Reported measurements

Researchers measured Sr (beta) and found that its melting point is 1050 K.